Laboratory data

YBa2Cu3O6.38 (orthorhombic 123) was studied experimentally, and its unit cell equals a = 3.85 Å, b = 3.86 Å, c = 11.78 Å.
As measured, LiSbO3 (powder, orthorhombic) is found to have a unit cell of a = 4.899 Å, b = 8.48 Å, c = 5.182 Å.
Mn3GaN0.98 (perovskite, 293 K) was studied experimentally, and its unit cell equals a = 3.903 Å.
Sr(Co0.5Sb0.5)O3 (perovskite, (NH4)3FeF6 type) was studied experimentally, and its unit cell equals a = 7.88 Å.
As measured, CdNaPO4 (olivine type, Pnma setting) is found to have a unit cell of a = 10.832 Å, b = 6.494 Å, c = 5.055 Å.
Tb2Ti2O7 (Fd-3m) was studied experimentally, and its unit cell equals a = 10.156 Å.
H2O (P63/mmc, ice Ih, 273 K) was studied experimentally, and its unit cell equals a = 4.523 Å, c = 7.367 Å.
As measured, GaPO4 (orthorhombic (pseudotetragonal), metastable modification) is found to have a unit cell of a = 6.967 Å.
Tl2Ba2CuO6.080 (Tl-2201, tetragonal, non-superconducting sample) was studied experimentally, and its unit cell equals a = 3.863 Å, c = 23.137 Å.
SiO2 (β-tridymite, hexagonal) was studied experimentally, and its unit cell equals a = 5.06 Å, c = 8.25 Å.
LaAs (Fm-3m, NaCl structure) was studied experimentally, and its unit cell equals a = 6.15 Å.
Ag3AsS3 (proustite) was studied experimentally, and its unit cell equals a = 10.74 Å, c = 8.658 Å.
Tl5Ag4As6SbS15 (raberite) was studied experimentally, and its unit cell equals a = 8.92 Å, b = 9.429 Å, c = 20.062 Å.
Ba3Fe2Fe24O41 (Z-type hexaferrite) was studied experimentally, and its unit cell equals a = 5.88 Å, c = 52.3 Å.
As measured, Pb3O4 (P42/mbc, minium) is found to have a unit cell of a = 8.815 Å, c = 6.566 Å.
As measured, GaSm (CrB type) is found to have a unit cell of b = 11.013 Å, c = 4.095 Å.
ZnFe2O4 (Fd-3m, film, cubic spinel, as-sputtered in 31 mTorr O2, nanocrystalline) was studied experimentally, and its unit cell equals a = 8.45 Å.
As measured, ZnP2 (tetragonal, ZnP2 type) is found to have a unit cell of a = 5.08 Å, c = 18.69 Å.
As measured, Tb (α' (α'Dy type), low-temperature phase, below -53 C) is found to have a unit cell of a = 3.605 Å, b = 6.244 Å, c = 5.706 Å.
As measured, Ba2AlSi5N9 (triclinic) is found to have a unit cell of a = 9.86 Å, b = 10.32 Å, c = 10.346 Å.
GaP (300 K) was studied experimentally, and its unit cell equals a = 5.449 Å.
As measured, KScBP2O8(OH) (triclinic) is found to have a unit cell of a = 5.27 Å, b = 8.274 Å, c = 8.389 Å.
Pr5Fe2B6H9.3 (R-3m, 298 K) was studied experimentally, and its unit cell equals a = 5.447 Å, c = 25.32 Å.
As measured, Fe (Fm-3m, fcc, high-temperature phase, stable 910-1391 °C) is found to have a unit cell of a = 3.639 Å.